AuTl₂ is a metal, with no band gap.

Another example is AuSe, with a band gap of 0.6 eV.